Values from experiment

By experiment, one obtains for Gd3Fe5O12 (Ia-3d, powder, garnet, 16a site, relative to α-Fe at room temperature, for Fe) an isomer shift of 0.39 mm/s.
Measurements on TeF4 (against 125I in Cu source, for Te, 82 K) yield an isomer shift of 0.4 mm/s.
Measurements on Fe2O3 (R-3c, powder, hematite, relative to alpha-Fe at room temperature, near-surface layers, for Fe, 298 K) yield an isomer shift of 0.37 mm/s.
Measurements on K3IrCl6 (relative to Ir metal, for Ir, 4.2 K) yield an isomer shift of -2.26 mm/s.
Measurements on Ni0.99Au0.01 (relative to pure Au metal; dilute Au in Ni, quenched from 1173 K, for Au, 16 K) yield an isomer shift of 5 mm/s.
By experiment, one obtains for KFe3(SO4)2(OH)6 (powder, jarosite, relative to alpha-Fe; K-rich natural mineral, Chino mine, for Fe, 290 K) an isomer shift of 0.38 mm/s.
Measurements on Mn0.97Fe0.03Te2 (Pa-3, powder, pyrite, vs metallic iron at room temperature, for Fe, 293 K) yield an isomer shift of 0.78 mm/s.
Measurements on Fe3(PO4)2(H2O)8 (relative to alpha-Fe; site with 2.98 mm/s splitting, for Fe, 298 K) yield an isomer shift of 1.23 mm/s.
By experiment, one obtains for FeSb2S4 (berthierite, centre shift vs Fe, octahedral Fe2+, for Fe, 298 K) an isomer shift of 0.83 mm/s.
By experiment, one obtains for K4Fe(CN)6(H2O)3 (relative to sodium nitroprusside dihydrate, for Fe, 298 K) an isomer shift of 0.21 mm/s.
Measurements on Ba0.1La0.9CoO3 (relative to Fe metal; high-energy line, high-spin trivalent site, for Fe, 295 K) yield an isomer shift of 0.43 mm/s.
By experiment, one obtains for Gd2Fe14B (4g site, center shift against 155Eu in Pd source, for Gd, 100 K) an isomer shift of 0.203 mm/s.
By experiment, one obtains for SnF2 (powder, relative to CaSnO3 at room temperature, for Sn, 85 K) an isomer shift of 3.49 mm/s.
By experiment, one obtains for CoGa1.7Fe0.3O4 (Fd-3m, polycrystal, spinel, B site, relative to Fe in Rh at 30 K, for Fe, 5 K) an isomer shift of 0.24 mm/s.
Measurements on Be3Al2Si6O18 (P6/mcc, powder, beryl (emerald), against alpha-Fe; dilute Fe2+ impurity at Be site, natural Bahia emerald, for Fe, 298 K) yield an isomer shift of 0.96 mm/s.
By experiment, one obtains for Si (vs alpha-Fe; dilute Fe impurity, interstitial, charge +1 (assigned), for Fe, 298 K) an isomer shift of 0.8 mm/s.
Measurements on EuAl2 (153Eu 103-keV transition, relative to Eu2O3, for Eu, 4.2 K) yield an isomer shift of 10.3 mm/s.
By experiment, one obtains for Fe3B7O13Br (powder, boracite, site A, against Rh(57Co) source at 4.2 K, for Fe, 4.2 K) an isomer shift of 1.035 mm/s.
By experiment, one obtains for Fe6(OH)12SO4 (green rust two, GR2(SO4), relative to alpha-Fe; Fe(II) site D1; interlayer water omitted from formula, for Fe, 78 K) an isomer shift of 1.27 mm/s.
By experiment, one obtains for Li2.99Ti2.83Fe0.13O7 (Pnma, ramsdellite, vs alpha-Fe; octahedral Fe(II), 74% subspectrum; electrochemically lithiated, for Fe) an isomer shift of 1 mm/s.
By experiment, one obtains for FeTiO3 (relative to alpha-Fe, for Fe) an isomer shift of 1.11 mm/s.
By experiment, one obtains for FeN0.105 (Fm-3m, austenite, vs alpha-Fe at room temperature; Fe with one nearest N, none in second shell (ordered-model fit), for Fe) an isomer shift of 0.2 mm/s.
Measurements on Fe9O3(Si6O17)(OH)5 (P21/c, deerite, vs alpha-Fe; Fe2+ doublet with splitting 2.53; natural sample, minor Mg, Al, for Fe, 77 K) yield an isomer shift of 1.31 mm/s.
By experiment, one obtains for Na4SnS4 (relative to BaSnO3 source at room temperature, for Sn, 77 K) an isomer shift of 1.2 mm/s.
Measurements on K3IrBr6 (relative to Ir metal, for Ir, 4.2 K) yield an isomer shift of -2.23 mm/s.
Measurements on FeNiAlO4 (Fd-3m, disordered spinel, relative to sodium nitroprusside, Fe3+ on A sites, for Fe) yield an isomer shift of 0.44 mm/s.